Values from experiment

When GeO2 (rutile) is measured, the band gap is 4.6 eV.